Task: give the experimental result for Ni (fcc, commercial nickel, 99.4% Ni+Co).
Answer: unit cell a = 3.51 Å

Q: What unit cell has been measured for RbC60 (Fm-3m, rock salt)?
A: a = 14.08 Å.